Experimental results

- ZrN (ceramic, true specific gravity): density (experimental) 7 g/cm³
- Mo (polycrystal, drawn wire): density (experimental) 10.2 g/cm³
- (NH4)2Mo2O7 (P-1, triclinic): density (experimental) 2.95 g/cm³
- Lu2O3 (cubic, 298 K): density (experimental) 9.41 g/cm³
- Na2HPO4(H2O)12 (printed as relative density): density (experimental) 1.52 g/cm³
- Se (hexagonal, from X-ray cell): density (experimental) 4.809 g/cm³
- ThSiO4 (I41/amd, thorite, zircon type, from X-ray cell): density (experimental) 6.696 g/cm³
- LiF (Fm-3m, NaCl type, 293 K): density (experimental) 2.635 g/cm³
- CoAs2 (safflorite): density (experimental) 7.2 g/cm³
- Pb5Sb4S11 (P21/c, boulangerite): density (experimental) 6.2 g/cm³
- Sr(ClO2)2 (298 K): density (experimental) 3.23 g/cm³
- U2AlCu3 (P63/mmc, MgZn2 type): density (experimental) 12.48 g/cm³
- CdIn2S4 (F-43m, spinel): density (experimental) 4.93 g/cm³
- Co3(AsO4)2(H2O)8 (erythrite, specific gravity of mineral): density (experimental) 3.06 g/cm³
- LiF (Fm-3m, NaCl structure, X-ray density, 298 K): density (experimental) 2.64 g/cm³
- Rb2Pt(CN)4Br2 (P21/c): density (experimental) 3.5 g/cm³
- NaCaAlF6(H2O) (pachnolite): density (experimental) 2.965 g/cm³
- MnSO4(H2O)2 (288 K): density (experimental) 2.526 g/cm³
- RbAlSi3O8 (C2/m, Rb-feldspar, from X-ray cell): density (experimental) 2.93 g/cm³
- SrCd2Ge2 (I4/mmm, ThCr2Si2 type, X-ray density): density (experimental) 6.28 g/cm³
- LaS2 (cubic): density (experimental) 4.83 g/cm³
- NbCl5 (C2/m, monoclinic): density (experimental) 2.78 g/cm³
- Al (99.5% commercial purity): density (experimental) 2.7 g/cm³
- Pt0.899Ir0.101 (10 wt% Ir): density (experimental) 21.6 g/cm³
- Na2O (Fm-3m, fluorite): density (experimental) 2.39 g/cm³
- Ag7.9Ge0.9P0.1S6 (orthorhombic, calculated from X-ray cell): density (experimental) 6.204 g/cm³
- MoB (beta): density (experimental) 8.4 g/cm³
- RuO4 (monoclinic, relative density): density (experimental) 3.29 g/cm³
- ZnAl2O4 (Fd-3m, spinel): density (experimental) 4.615 g/cm³
- SmCl3(H2O)6: density (experimental) 2.382 g/cm³
- AlNH4(SO4)2(H2O)12 (288 to 298 K): density (experimental) 1.64 g/cm³
- MgSO4(H2O)7 (orthorhombic): density (experimental) 1.636 g/cm³